Reported measurements

Fe4N (298 K) was studied experimentally, and its standard entropy equals 157 J/(mol K).
As measured, Mn (α, 298 K) is found to have a standard entropy of 32 J/(mol K).
As measured, Li2SO4 (monoclinic) is found to have a standard entropy of 114 J/(mol K).
As measured, Cr2O3 (298.15 K) is found to have a standard entropy of 81 J/(mol K).